Laboratory data

Na3AlSiTe4 (monoclinic, experimental density) | measured | density 3.93 g/cm³
NaBr (cubic, 298 K) | measured | density 3.2 g/cm³
Na2GeO3 (monoclinic) | measured | density 3.31 g/cm³
CaFe2(PO4)2(OH) (Pbam, melonjosephite) | measured | density 3.615 g/cm³
Ti2AlN (211 MAX phase) | measured | density 4.3 g/cm³
Sb2S2O (kermesite) | measured | density 4.6 g/cm³
YbBr3 | measured | density 5.1 g/cm³
CaAl2SiO4(OH)4 (chantalite, tetragonal) | measured | density 2.8 g/cm³
KAlSiO4 (kaliophilite) | measured | density 2.65 g/cm³
Rh3Si4 (orthorhombic) | measured | density 7.075 g/cm³
Ba2Al4(CO3)4(OH)8(H2O)3 (Pmma, dresserite, calculated from unit cell) | measured | density 3.06 g/cm³
NbRhSn (F-43m, powder, AgAsMg type) | measured | density 9.06 g/cm³
Ca2MgSi2O7 (P-421m, melilite, calculated from unit cell) | measured | density 2.944 g/cm³
C (graphite, average, 293 K) | measured | density 2.2 g/cm³
Mo (Im-3m, polycrystal, bcc, cast two inch section) | measured | density 10.2 g/cm³
PbCl2 (Pnma, cotunnite, calculated from cell) | measured | density 5.908 g/cm³
Ag2S (argentite (II), cubic, 462 K) | measured | density 7.125 g/cm³
UO2 (uraninite, printed as specific gravity of mineral) | measured | density 11 g/cm³
NiSi2 (Fm-3m, cubic) | measured | density 4.803 g/cm³
SrCO3 (Pnma, strontianite) | measured | density 3.72 g/cm³
AgPbAsS3 (marrite, monoclinic, calculated from X-ray cell) | measured | density 5.822 g/cm³
CaNa2P2O7(H2O)4 (Pc, canaphite, calculated from X-ray cell) | measured | density 2.27 g/cm³
NiSO4(H2O)7 (P212121, morenosite, calculated from lattice constants) | measured | density 1.912 g/cm³
Ba2DyNbO6 (Fm-3m) | measured | density 6.89 g/cm³
NaBa3Si2B7O16(OH)4 (garrelsite) | measured | density 3.68 g/cm³
SrF2 (220 K) | measured | density 4.295 g/cm³
ZrO2 (ceramic, commercial gauge block ceramic) | measured | density 6 g/cm³
K2CdSn2S6 (β, monoclinic, calculated from lattice parameters) | measured | density 3.324 g/cm³
UAl2Ge2 (cubic, partly disordered AuCu3 type) | measured | density 7.73 g/cm³
H2O (ice) | measured | density 0.8968 g/cm³
Bi (R-3m, arsenic, X-ray density, 299 K) | measured | density 9.8071 g/cm³
KCl (598 K) | measured | density 1.9149 g/cm³